Experimental results

Experiments find that SiC (β, fcc, 298 K) has a formation enthalpy of -73.3 kJ/mol.

Experiments find that SnS (298 K) has a formation enthalpy of -107.9 kJ/mol.

Experiment gives MgSO4 a formation enthalpy of -1273 kJ/mol.

Experiment gives Dy2O3 (298 K) a formation enthalpy of -1866.6 kJ/mol.